Experiment gives LiBr (Fm-3m, rock salt, isothermal, from single-crystal elastic constants, 300 K) a bulk modulus of 23.83 GPa.

Experiment gives Fe2SiO4 (Pnma, fayalite) a bulk modulus of 137.9 GPa.

Experiment gives Mo a bulk modulus of 285 GPa.

Experiment gives TmSe0.32Te0.68 (isothermal, initial value) a bulk modulus of 37 GPa.

Experiments find that Be (isothermal) has a bulk modulus of 119 GPa.

Experiments find that Sn (tetragonal, Reuss value from single-crystal elastic constants, 293 K) has a bulk modulus of 53.5 GPa.

Experiments find that CdGeAs2 (chalcopyrite) has a bulk modulus of 69.7 GPa.

Experiments find that Ag (fcc, 298 K) has a bulk modulus of 101.2 GPa.

Experiments find that Os (P63/mmc, hcp) has a bulk modulus of 373 GPa.

Experiment gives SrF2 (Fm-3m, fluorite, from stiffness constants) a bulk modulus of 69.87 GPa.

Experiments find that Zr (P63/mmc, hcp) has a bulk modulus of 94.9 GPa.

Experiment gives BeO (P63mc, polycrystal, bromellite, isothermal, 298 K) a bulk modulus of 218.6 GPa.

Experiments find that Fe3Al2Si3O12 (almandite, garnet, isothermal, pressure derivative fixed at 4.0, 298 K) has a bulk modulus of 180 GPa.

Experiment gives Cr2AlC (MAX 211) a bulk modulus of 166 GPa.

Experiment gives NH4Br (solid, from single-crystal elastic constants, cubic, 280 K) a bulk modulus of 16.7 GPa.

Experiment gives EuO (Fm-3m) a bulk modulus of 110 GPa.

Experiment gives CuInTe2 (I-42d, chalcopyrite) a bulk modulus of 45.4 GPa.

Experiment gives NaI (260 K) a bulk modulus of 16.3 GPa.

Experiments find that SnTe (cubic, from single-crystal elastic constants, 250 K) has a bulk modulus of 43.3 GPa.

Experiment gives UN a bulk modulus of 193 GPa.

Experiments find that Bi (trigonal, Reuss value from single-crystal elastic constants, 295 K) has a bulk modulus of 32.7 GPa.

Experiment gives GaAs (adiabatic, 298 K) a bulk modulus of 75.4 GPa.

Experiments find that Ag0.9378Pd0.0622 (298 K) has a bulk modulus of 106.4 GPa.

Experiments find that BeO (Reuss value from measured single-crystal elastic constants, 298 K) has a bulk modulus of 249.4 GPa.